Measured properties

As measured, Gd2SiO5 (RE Oxy A type, mean around non-silicate oxygen, 4-coordinated by Gd, for Gd-O) is found to have a bond length of 2.32 Å.
In (for In-In) was studied experimentally, and its bond length equals 3.24 Å.
As measured, Na2UO4 (α, shortest bond, in uranyl group, for U-O) is found to have a bond length of 1.9 Å.
SiC (tetrahedrally coordinated structure, for Si-C) was studied experimentally, and its bond length equals 1.89 Å.